formula	bond length (experimental) [Å]
MgAl2O4 (spinel, average metal-oxygen distance, for Al-O)	1.91
KZnBr3(H2O)2 (P212121, β, shortest of three Zn-Br distances, for Zn-Br)	2.37
Sn (white tin, tetragonal, for Sn-Sn)	3.022
Sr(N3)2 (Fddd, within azide group, for N-N)	1.17
RbI (for Rb-I)	3.67
Li13Sn5 (P-3m1, shortest, for Li-Li)	2.76
RbNiF3 (P63/mmc, 6H, Ni(1)-F(2), six bonds, for Ni-F)	2.041
Cl2 (solid, intramolecular bond in the solid, for Cl-Cl, 160 K)	1.979
Bi1.2Pb0.8Sr2Y0.6Ca0.4Cu2O8 (Pnna, 2212-type, modulation-free, shortest, mixed Y/Ca site, to O2, for Y-O)	2.35
MgNH4PO4(H2O)6 (Pmn21, struvite, Mg-O(W2), for Mg-O)	2.094
AlMoB (AlMoB type, oC12, for Mo-Mo)	2.935
CuCl (F-43m, zincblende, for Cu-Cl)	2.35